Laboratory data

## Si (80 K)
Measured results
linear thermal expansion coefficient: -0.4661 10⁻⁶/K

## VO2 (P42/mnm, rutile, high-temperature, average over directions, 339 to 360 K)
Measured results
linear thermal expansion coefficient: 13.35 10⁻⁶/K

## LiCaAlF6 (trigonal, along a)
Measured results
linear thermal expansion coefficient: 22 10⁻⁶/K

## Al6Si2O13 (mullite, packaging-grade ceramic, 298 K)
Measured results
linear thermal expansion coefficient: 4.2 10⁻⁶/K